Measured properties

formula	optical gap (measured) [eV]
V2O5 (Pmmn, orthorhombic, direct allowed edge, diffuse reflectance, 298 K)	2.31
WO3 (amorphous, film, sol-gel, lowest annealing temperature (100 C), UV spectrophotometry)	3.62